Measured properties

Fe5PB2 (I4/mcm, Cr5B3 type, for Fe-B) was studied experimentally, and its bond length equals 2.1 Å.
As measured, Na1.67Mg0.67Al10.33O17 (β″-alumina, Al(3)-O(1), octahedral site, for Al-O) is found to have a bond length of 1.8 Å.
As measured, KI (Fm-3m, rocksalt, for K-I, 293 K) is found to have a bond length of 3.5 Å.
Cs2TeO3 (P321, three equal bonds, for Te-O) was studied experimentally, and its bond length equals 1.8 Å.
In5La4S13 (Pbam, Nd4In5S13 type, average over 8 neighbours, for La-S) was studied experimentally, and its bond length equals 3.1 Å.
Zn2P2O7 (mean metal-anion distance, for Zn-O) was studied experimentally, and its bond length equals 2.1 Å.
BaH2 (SrH2 type, for Ba-H) was studied experimentally, and its bond length equals 2.8 Å.
La0.8Ca0.2Cr0.9Co0.1O3 (Cr-O2 bond, for Cr-O) was studied experimentally, and its bond length equals 2 Å.
GeS (black phosphorus type, for Ge-S) was studied experimentally, and its bond length equals 2.4 Å.
As measured, KH2AlF6(H2O)2 (Pa-3, for K-F) is found to have a bond length of 2.7 Å.
As measured, ThMn2Si2 (I4/mmm, ThCr2Si2 type, for Mn-Si) is found to have a bond length of 2.5 Å.
As measured, Ru(NH3)5Cl3 (Cl bonded to Ru, for Ru-Cl) is found to have a bond length of 2.3 Å.
Mg(PO2Cl2)2(POCl3)2 (in PO2Cl2 group, one of two inequivalent bonds, for P-O) was studied experimentally, and its bond length equals 1.4 Å.
As measured, TlS (Tl(III) site, distorted tetrahedron, for Tl-S) is found to have a bond length of 2.6 Å.
Cs2O (anti-CdI2 type, for Cs-O) was studied experimentally, and its bond length equals 2.9 Å.
As measured, Co(NH3)5Cl3 (Pnma, three equal bonds of five, for Co-N) is found to have a bond length of 2 Å.
As measured, Gd2Se2O (average, coordination number 2, for Gd-O) is found to have a bond length of 2.3 Å.
As measured, Ag5Pb2O6 (P-31m, for Ag-O) is found to have a bond length of 2.1 Å.
As measured, OsAs2 (Pnnm, marcasite/loellingite type, for As-As, 298 K) is found to have a bond length of 2.5 Å.
As measured, Li2GeO3 (Cmc21, terminal oxygen, for Ge-O) is found to have a bond length of 1.7 Å.
As measured, Mn8O10Cl3 (I4/mmm, tetragonal, Mn(4) site, MnO8 cube, divalent Mn, for Mn-O, 298 K) is found to have a bond length of 2.3 Å.
As measured, TlGaSe2 (I4/mcm, TlSe type, high-pressure form II, for Tl-Se) is found to have a bond length of 3.4 Å.
As measured, CuInO2 (delafossite, for Cu-O) is found to have a bond length of 1.8 Å.
MoB (I41/amd, low-temperature MoB type (tI16), for Mo-B) was studied experimentally, and its bond length equals 2.2 Å.